Tb₄GaSbS₉ (Eg = 2.44 eV) is a semiconductor.

The gap of Mo₆S₈Tb is 0 eV, as it is metallic.